Reported measurements

As measured, CdS (fast component, for Zn, 993 to 1273 K) is found to have a diffusion prefactor D0 of 1.22e-08 cm²/s.

As measured, Pt (for Pt, 1523 to 1998 K) is found to have a diffusion prefactor D0 of 0.23 cm²/s.

Si (singly positive vacancy component, for Al) was studied experimentally, and its diffusion prefactor D0 equals 2480 cm²/s.

Pd (polycrystal, for Pd, 1373 to 1523 K) was studied experimentally, and its diffusion prefactor D0 equals 0.04 cm²/s.

Mo (measured up to 473 K, for O) was studied experimentally, and its diffusion prefactor D0 equals 0.03 cm²/s.

KCl (vacancy pair contribution only, for Cl) was studied experimentally, and its diffusion prefactor D0 equals 5150 cm²/s.

As measured, Tl (polycrystal, beta, for Au, 503 to 583 K) is found to have a diffusion prefactor D0 of 0.00052 cm²/s.

Zn (for Zn) was studied experimentally, and its diffusion prefactor D0 equals 0.2 cm²/s.

As measured, Sn (I41/amd, β, for Sn, in the basal plane) is found to have a diffusion prefactor D0 of 21 cm²/s.

As measured, Au0.51Cd0.49 (for Cd, 713 to 823 K) is found to have a diffusion prefactor D0 of 1.5 cm²/s.

As measured, Ti (β, chemical interdiffusion, 0-10 at% Zr, for Zr, 1173 to 1573 K) is found to have a diffusion prefactor D0 of 0.018 cm²/s.

As measured, ZnS (P63mc, wurtzite, 1 atm Zn vapor, for Zn, 1198 to 1348 K) is found to have a diffusion prefactor D0 of 3.2e+07 cm²/s.

As measured, P (α-white, for P) is found to have a diffusion prefactor D0 of 0.077 cm²/s.

W (Im-3m, bcc, for W) was studied experimentally, and its diffusion prefactor D0 equals 1.88 cm²/s.

As measured, Si (intrinsic diffusivity, for P) is found to have a diffusion prefactor D0 of 3.85 cm²/s.

Ag (for Ag) was studied experimentally, and its diffusion prefactor D0 equals 0.89 cm²/s.

Pr (P63/mmc, polycrystal, dhcp, for Au, 883 to 1023 K) was studied experimentally, and its diffusion prefactor D0 equals 0.043 cm²/s.

As measured, La (for La, 930 to 1120 K) is found to have a diffusion prefactor D0 of 1.5 cm²/s.

Ag (for H, 473 to 1053 K) was studied experimentally, and its diffusion prefactor D0 equals 0.00282 cm²/s.

AgI (powder, α, pressed powder, for Ag, 418 to 493 K) was studied experimentally, and its diffusion prefactor D0 equals 0.00016 cm²/s.

Fe (γ, interdiffusion, 0.6-4.6 at.% As, for As) was studied experimentally, and its diffusion prefactor D0 equals 0.58 cm²/s.

Cd (P63/mmc, hcp, self-diffusion, for Cd, along c) was studied experimentally, and its diffusion prefactor D0 equals 0.12 cm²/s.

As measured, Cu0.37Zn0.63 (γ, chemical interdiffusion coefficient, for Zn, 648 to 923 K) is found to have a diffusion prefactor D0 of 0.0114 cm²/s.

Mn0.179Ti0.821 (polycrystal, for Ti, 1070 to 1573 K) was studied experimentally, and its diffusion prefactor D0 equals 0.026 cm²/s.